{"formula": "ThOTe (P4/nmm, PbFCl type, for Th-Te)", "source": "experimental", "bond length [Å]": 3.19}
{"formula": "LiBr (Fm-3m, rock-salt, for Li-Br)", "source": "experimental", "bond length [Å]": 2.745}
{"formula": "LiFePO4 (triphylite, average Fe-O bond length, for Fe-O)", "source": "experimental", "bond length [Å]": 2.157}
{"formula": "TaS3 (P21/m, monoclinic, Ta III-S(7), triangular base, for Ta-S)", "source": "experimental", "bond length [Å]": 2.512}
{"formula": "NbSb2 (C2/m, OsGe2 type, shortest Sb-Sb contact, for Sb-Sb)", "source": "experimental", "bond length [Å]": 2.77}
{"formula": "Mn3GaC (polycrystal, cubic antiperovskite, antiferromagnetic state, for Mn-Mn, 80 K)", "source": "experimental", "bond length [Å]": 2.779}
{"formula": "PbMo6Se8 (rhombohedral, intracluster d2, shorter Mo-Mo bond in Mo6 octahedron, for Mo-Mo)", "source": "experimental", "bond length [Å]": 2.697}
{"formula": "Na4Sn2Ge4O12(OH)4 (P-1, shortest at Sn(2) site, for Sn-O)", "source": "experimental", "bond length [Å]": 2.009}